{"formula": "MgCl2(H2O)6 (at 589 nm, bischofite, greatest principal value)", "source": "lab-measured", "refractive index": 1.528}
{"formula": "Mg1.846Fe0.154SiO4 (at 589 nm, olivine, natural mineral, composition inferred from the index, middle principal value)", "source": "lab-measured", "refractive index": 1.6674}
{"formula": "Si (film, at 500 nm, evaporated)", "source": "lab-measured", "refractive index": 4.3}
{"formula": "CaSO4(H2O)0.5 (hemihydrate, average over directions)", "source": "lab-measured", "refractive index": 1.56}
{"formula": "Ca3(PO4)2 (at 589 nm, whitlockite, least principal value)", "source": "lab-measured", "refractive index": 1.626}
{"formula": "CdS (at 633 nm, hexagonal (6mm), in the basal plane)", "source": "lab-measured", "refractive index": 2.46}
{"formula": "(NH4)2SO4 (at 589 nm, mascagnite, synthetic, least principal value)", "source": "lab-measured", "refractive index": 1.5209}
{"formula": "AlO(OH) (Pnma, at 589 nm, diaspore, least principal value)", "source": "lab-measured", "refractive index": 1.702}
{"formula": "CaB2O4(H2O) (at 589 nm, korzhinskite, middle principal value)", "source": "lab-measured", "refractive index": 1.647}
{"formula": "InAs (F-43m, at 5300 nm, zincblende)", "source": "lab-measured", "refractive index": 3.54}
{"formula": "Zn2PO4OH (at 589 nm, middle principal value)", "source": "lab-measured", "refractive index": 1.705}
{"formula": "Zn (powder, at 589 nm)", "source": "lab-measured", "refractive index": 1.0402}
{"formula": "ZrO2 (at 589 nm, greatest principal value)", "source": "lab-measured", "refractive index": 2.2}
{"formula": "BaAl2(SiO4)2 (at 589 nm, greatest principal value)", "source": "lab-measured", "refractive index": 1.6}
{"formula": "SiO2 (at 633 nm, trigonal)", "source": "lab-measured", "refractive index": 1.542}
{"formula": "CuBr (at 535 nm, cubic, -43m)", "source": "lab-measured", "refractive index": 2.16}
{"formula": "AgBr (mean over 0.45-30 um)", "source": "lab-measured", "refractive index": 2.2}
{"formula": "NH4Cl (at 486 nm, solid)", "source": "lab-measured", "refractive index": 1.6533}
{"formula": "BaCl2(H2O)2 (at 589 nm, least principal value)", "source": "lab-measured", "refractive index": 1.641}
{"formula": "NaH2PO4(H2O)1 (at 589 nm, orthorhombic, single index listed)", "source": "lab-measured", "refractive index": 1.4852}
{"formula": "Y3Al5O12 (at 946 nm, doped with 1.1 at.% Nd, 298 K)", "source": "lab-measured", "refractive index": 1.82}
{"formula": "Na3Li(CrO4)2(H2O)6 (at 520 nm, in the basal plane)", "source": "lab-measured", "refractive index": 1.635}
{"formula": "LiNbO3 (R3c, at 1300 nm, along c)", "source": "lab-measured", "refractive index": 2.146}
{"formula": "TiO2 (film, at 550 nm, substrate at 220 C)", "source": "lab-measured", "refractive index": 2.3}